As measured, ZrO2 (indirect) is found to have a band gap of 5.8 eV.
AlAs (indirect, 4.2 K) was studied experimentally, and its band gap equals 2.24 eV.
As measured, Cs2ZnSn3Se8 (orthorhombic) is found to have a band gap of 2.12 eV.
As measured, B (R-3m, β-rhombohedral, approximate experimental value) is found to have a band gap of 1.5 eV.